| composition | refractive index, experimental |
|---|---|
| Mg6Fe(CO3)(OH)13(H2O)4 (P63/mmc, at 589 nm, brugnatellite, in the basal plane) | 1.533 |
| NiO (at 671 nm, bunsenite, lithium light) | 2.37 |
| Rh(NH3)3Cl3 (least principal value) | 1.766 |
| KNbO3 (at 514.5 nm, along b) | 2.2116 |
| LiNb0.03Ta0.97O3 (at 632.8 nm, in the basal plane, 293 K) | 2.18 |
| ZrSi2 (film, at 413.3 nm, polycrystalline film) | 2.71 |
| Al2O3 (at 5577 nm, in the basal plane, 297 K) | 1.5864 |
| NH4HCO3 (at 589 nm, greatest principal value, 298 K) | 1.555 |